## Rh (Fm-3m, fcc, sublimation enthalpy at 298 K, 298 K)
Experimental results
cohesive energy: 556.9 kJ/mol

## Nd (atomisation enthalpy at 298 K, 298 K)
Experimental results
cohesive energy: 327.6 kJ/mol

## Cr (sublimation enthalpy to atoms)
Experimental results
cohesive energy: 397.5 kJ/mol

## Re (standard enthalpy of atomization at 298 K, 298 K)
Experimental results
cohesive energy: 774 kJ/mol